Reported measurements

Measurements on Si (for Sb) yield a diffusion prefactor D0 of 0.21 cm²/s.
By experiment, one obtains for Fe (α (bcc), for C) a diffusion prefactor D0 of 0.02 cm²/s.
Measurements on Fe2O3 (98% dense, for Fe, 1213 to 1543 K) yield a diffusion prefactor D0 of 40000 cm²/s.
By experiment, one obtains for CdTe (for In, 723 to 1273 K) a diffusion prefactor D0 of 0.41 cm²/s.
Measurements on Al (Fm-3m, fcc, slightly curved Arrhenius plot, for Al) yield a diffusion prefactor D0 of 0.035 cm²/s.
Measurements on U (γ, for Cr) yield a diffusion prefactor D0 of 0.002 cm²/s.
Measurements on Sn (for Au, along [001], 400 to 510 K) yield a diffusion prefactor D0 of 0.0058 cm²/s.
Measurements on Nb2Al (interdiffusion, for Al, 1427 to 1773 K) yield a diffusion prefactor D0 of 0.002 cm²/s.
Measurements on Fe (α, solid solution, for B) yield a diffusion prefactor D0 of 0.012 cm²/s.
Measurements on Si (interstitial, for Li) yield a diffusion prefactor D0 of 0.002 cm²/s.
By experiment, one obtains for Si (intrinsic, neutral-vacancy term, for As) a diffusion prefactor D0 of 0.066 cm²/s.
Measurements on InP (for Cu, 873 to 1173 K) yield a diffusion prefactor D0 of 0.0038 cm²/s.
By experiment, one obtains for Si (for O) a diffusion prefactor D0 of 0.13 cm²/s.
By experiment, one obtains for Ti (β, for N, 1173 to 1873 K) a diffusion prefactor D0 of 0.0045 cm²/s.
Measurements on Si (for H, 300 to 973 K) yield a diffusion prefactor D0 of 4.2e-05 cm²/s.
By experiment, one obtains for Si (amorphous, film, undoped a-Si:H, 10 at.% H, capacitively coupled glow discharge, deuterium tracer, for H) a diffusion prefactor D0 of 0.001 cm²/s.
Measurements on Fe (Fm-3m, γ, approximate value, for C) yield a diffusion prefactor D0 of 0.2 cm²/s.
By experiment, one obtains for BeO (in argon, for Be, 1993 to 2233 K) a diffusion prefactor D0 of 1.2e-06 cm²/s.
By experiment, one obtains for Na (bcc, second term of two-exponential fit, for Na) a diffusion prefactor D0 of 0.72 cm²/s.
Measurements on Cu (for Cu) yield a diffusion prefactor D0 of 0.62 cm²/s.
By experiment, one obtains for V (Im-3m, bcc, dilute limit, for T) a diffusion prefactor D0 of 0.00056 cm²/s.
Measurements on Fe0.903Cr0.097 (for Fe, 1050 to 1098 K) yield a diffusion prefactor D0 of 0.42 cm²/s.
By experiment, one obtains for NaCl (for Co, 873 to 1023 K) a diffusion prefactor D0 of 0.003 cm²/s.
By experiment, one obtains for CaO (single crystal and polycrystal, for Ca, 1173 to 1873 K) a diffusion prefactor D0 of 0.4 cm²/s.
Measurements on PbSe (1e+18 carriers per cm³, for Fe) yield a diffusion prefactor D0 of 0.64 cm²/s.
By experiment, one obtains for Cu (for D, 673 to 923 K) a diffusion prefactor D0 of 0.0062 cm²/s.
By experiment, one obtains for Si (for Si) a diffusion prefactor D0 of 1500 cm²/s.
Measurements on Cr (for Cr) yield a diffusion prefactor D0 of 970 cm²/s.
Measurements on PbSe (Fm-3m, rock-salt, doped with 0.5 mol% Ag2Se, for Pb, 673 to 1073 K) yield a diffusion prefactor D0 of 4.41e-07 cm²/s.
Measurements on U (γ, chemical diffusion, for Fe, 1063 to 1273 K) yield a diffusion prefactor D0 of 1.3 cm²/s.
Measurements on Zn (for In, along c, 444 to 668 K) yield a diffusion prefactor D0 of 0.062 cm²/s.
Measurements on Cu (for Co, 973 to 1223 K) yield a diffusion prefactor D0 of 5.7 cm²/s.